Experimental results

GdB6 (polycrystal) | lab-measured | unit cell a = 4.109 Å
Cr2B (orthorhombic (δ)) | lab-measured | unit cell a = 14.7 Å, b = 7.34 Å, c = 4.29 Å
MgB2O(OH)6 (P42, pinnoite) | lab-measured | unit cell a = 7.617 Å
ErNi2B2C (I4/mmm, 298 K) | lab-measured | unit cell c = 10.533 Å
SrCd11 (I41/amd, powder, BaCd11 type) | lab-measured | unit cell a = 12.02 Å, c = 7.69 Å
BiCuSeO (P4/nmm, 298 K) | lab-measured | unit cell a = 3.921 Å, c = 8.913 Å
ZnS (zincblende, 300 K) | lab-measured | unit cell a = 5.41 Å
Sr4GaN3(CN2) (monoclinic, 150 K) | lab-measured | unit cell a = 13.478 Å, b = 7.414 Å, c = 7.444 Å
CsAgTlF6 (Fd-3m, RbNiCrF6 type) | lab-measured | unit cell a = 10.89 Å
Fe (α, cI2, 298 K) | lab-measured | unit cell a = 2.866 Å
Rb0.33ZrS2 (powder) | lab-measured | unit cell a = 3.643 Å, c = 48.85 Å
PbCrO3 (Pm-3m, powder, cubic perovskite) | lab-measured | unit cell a = 4 Å
Ba(UO2)2(PO4)2(H2O)6 (meta-uranocircite, monoclinic with c as unique axis) | lab-measured | unit cell a = 9.789 Å, b = 9.882 Å, c = 16.868 Å
Cs2Ta(O2)Cl5 (Fm-3m, K2PtCl6 type) | lab-measured | unit cell a = 10.25 Å
CdSe (P63mc, wurtzite) | lab-measured | unit cell a = 4.294 Å, c = 7 Å
IrSn1.5Te1.5 (trigonal) | lab-measured | unit cell c = 16.167 Å